Measured properties

compound, source, Knoop hardness [kgf/mm²]
TiC (cubic), lab-measured, 3200
B, lab-measured, 3300
Fe3O4 (magnetite), lab-measured, 514
TaZr4C5 (100 g load), lab-measured, 1895
Be2SiO4, lab-measured, 1100
"SiC (α, 100 g load, along c)", lab-measured, 2130
"SiB6 (polycrystal, 100 g load, hot-pressed)", lab-measured, 1900
"ErB66 (polycrystal, 100 g load)", lab-measured, 2440
"GaP (F-43m, zinc-blende)", lab-measured, 950
"Se ((10-10) face, hexagonal, on prism planes, parallel to the chains)", lab-measured, 6
ZrC (120 g load), lab-measured, 2400
"BeO (ceramic, 99% BeO ceramic, density 2.85 g/cm3)", lab-measured, 1200